ZnAl2O4 (Fd-3m, gahnite) | measured | density 4.6 g/cm³
Sb2O3 (Fd-3m, senarmontite) | measured | density 5.6 g/cm³